Laboratory data

composition, source, heat capacity [J/(mol K)]
"P (black, 298.15 K)", experimental, 22
Cs2U2O7 (298.15 K), experimental, 231
CoO (300 K), experimental, 55
"CuI (F-43m, zincblende)", experimental, 54
Rb (293 to 308 K), experimental, 28
"Al2O3 (ceramic, 99.5% purity, 300 K)", experimental, 81
Al (298 K), experimental, 25
KCl (298.15 K), experimental, 52
Be2C (298 K), experimental, 49
MgO, experimental, 37
"Al2O3 (R-3c, sapphire, 300 K)", experimental, 80
LiNbO3, experimental, 94